- Sc7Cl10: Curie-Weiss temperature (experimental) 1.4 K
- CsNi0.96Fe0.04Cl3 (4% Fe-doped CsNiCl3, fit 100-300 K): Curie-Weiss temperature (experimental) -68 K
- RbO3 (RbO3 type, Curie-Weiss above 50 K): Curie-Weiss temperature (experimental) -23 K
- Ni(SO3NH2)2 (84 to 289.2 K): Curie-Weiss temperature (experimental) 0 K
- PrP (Fm-3m, NaCl type): Curie-Weiss temperature (experimental) -2 K
- PrFe2Ge2: Curie-Weiss temperature (experimental) 10 K
- ErRu2Si2: Curie-Weiss temperature (experimental) 2 K
- Y0.93Ca0.07MnO3 (Pnma, powder, orthorhombic perovskite, fit above 210 K): Curie-Weiss temperature (experimental) -17 K
- CoSe2: Curie-Weiss temperature (experimental) -160 K